Values from experiment

- GaAs (film, 2.1e+16 carriers per cm³, n-type OMCVD epilayer, carriers given as ND-NA, 77 K): electron mobility (lab-measured) 9960 cm²/(V s)
- SiC (P63mc, 4H): electron mobility (lab-measured) 720 cm²/(V s)